Reported measurements

composition	elastic constant C33 (experimental) [GPa]
Hf (73 K)	204
Gd2(MoO4)3	101
CaCO3 (R-3c, calcite, 298 K)	80
SiO2 (alpha quartz)	107
BaMgF4 (293 K)	130
NH4H2PO4 (tetragonal)	34
La3Ga5SiO14 (P321, langasite)	261
HIO3 (orthorhombic, 293 K)	44
K0.47Na0.53NbO3 (constant field, poled along pseudocubic [001])	67
SiO2 (α-quartz, 298 K)	106
ZrSiO4 (I41/amd, zircon, set iii of three)	490
CaMgSiO4 (monticellite (olivine), 298 K)	184